Experimental results

- Al2O3: linear thermal expansion coefficient (lab-measured) 5.4 10⁻⁶/K
- Nb (673 K): linear thermal expansion coefficient (lab-measured) 7 10⁻⁶/K
- Th (alpha, fcc, 293 to 473 K): linear thermal expansion coefficient (lab-measured) 11.2 10⁻⁶/K
- Al2O3 (hexagonal): linear thermal expansion coefficient (lab-measured) 5.1 10⁻⁶/K
- Zn (along c, 253 to 293 K): linear thermal expansion coefficient (lab-measured) 64.3 10⁻⁶/K
- HoB6: linear thermal expansion coefficient (lab-measured) 3 10⁻⁶/K
- Zn (in the basal plane, 80 K): linear thermal expansion coefficient (lab-measured) 1.6 10⁻⁶/K
- Be (hexagonal, 293 K): linear thermal expansion coefficient (lab-measured) 11.5 10⁻⁶/K
- Si (Fd-3m, diamond cubic, 100 K): linear thermal expansion coefficient (lab-measured) -0.339 10⁻⁶/K
- SiO2 (α quartz, along c): linear thermal expansion coefficient (lab-measured) 7.8 10⁻⁶/K
- LiSrGaF6 (Cr-doped, along a, 298 K): linear thermal expansion coefficient (lab-measured) 12 10⁻⁶/K
- In (tetragonal): linear thermal expansion coefficient (lab-measured) 33 10⁻⁶/K